| composition | unit cell, experimental |
|---|---|
| La1.8Sr1.2Cu2O6 (powder) | a = 3.86 Å, c = 20 Å |
| Zn3Pb3TeP2O14 (trigonal) | a = 8.38 Å |
| Fe2O3 (maghemite (γ), inverse spinel) | a = 8.34 Å |
| PrBa2Cu3O7 (nominal, oxygen content 7-x) | a = 3.87 Å, b = 3.92 Å, c = 11.67 Å |
| TiFe2 (P63/mmc, C14 (MgZn2 type), 298 K) | a = 4.8 Å |
| TaP (α, α-NbP type) | a = 3.32 Å, c = 5.69 Å |
| YNi2.67Sn5.44 (Im-3, GdNi2.67Sn5.44 type) | a = 11.84 Å |
| Ca3(PO4)2 (powder, whitlockite type, 298 K) | a = 10.4 Å, c = 37.38 Å |
| Co2NbSn (298 K) | a = 6.15 Å |
| Yb2Si2O7 | a = 6.79 Å, c = 4.68 Å |
| Nd0.5Sr0.3Na0.2MnO3 (polycrystal, orthorhombic perovskite, Pbnm, 300 K) | a = 5.47 Å, b = 5.43 Å, c = 7.64 Å |
| Pd3Pb2S2 (laflammeite, monoclinic, natural mineral) | a = 11.52 Å, b = 8.29 Å, c = 8.32 Å |
| La0.4Sr0.6FeO3 (Pm-3m, powder, cubic perovskite) | a = 3.88 Å |
| Ca0.02Na0.01Fe5.46Mg1.47Mn0.06Si7.86Al0.01O21.96(OH)2.04 (powder, amosite (fibrous grunerite)) | a = 9.55 Å, b = 18.34 Å, c = 5.33 Å |
| Ti0.9Zr0.1Mn1.6V0.4 (Laves phase) | a = 4.88 Å, c = 8.02 Å |
| Na3Bi (P63/mmc, DO18) | a = 5.46 Å, c = 9.68 Å |
| CuYbPbSe3 (orthorhombic) | c = 13.4 Å |
| BaPuO3 (cubic perovskite, some BaCO3 and PuO2 impurities) | a = 4.39 Å |
| P4N4Cl8 (P42/n, tetragonal) | a = 10.82 Å, c = 5.97 Å |
| GdCo2B2 (I4/mmm, 298 K) | a = 3.57 Å |
| Ti0.535Ni0.37Cu0.095 (film, orthorhombic martensite) | a = 2.88 Å, b = 4.2 Å, c = 4.51 Å |
| AgGaTe2 (I-42d, chalcopyrite, 298 K) | a = 6.3 Å, c = 11.96 Å |
| Bi2Sr2Ca2Cu3O10 (tetragonal, broad lines, stacking faults) | a = 5.39 Å, c = 37.1 Å |
| CaAl4Si2O10(OH)2 (margarite-2M1, 298 K) | a = 5.1 Å, b = 8.83 Å, c = 19.15 Å |